composition, source, density [g/cm³]
"FeAsS (arsenopyrite, specific gravity of mineral)", experimental, 6.1
"MnSeO4 (Cmcm, α, NiSO4 type)", experimental, 4.3